Researchers measured ErMn6Sn6 and found that its Néel temperature is 352 K.